Experimental results

When SiC (ceramic, α, sintered, 3.10 g/cm3, 298 K) is measured, the Young's modulus is 410 GPa. When Al (Fm-3m, fcc) is measured, the Young's modulus is 65 GPa.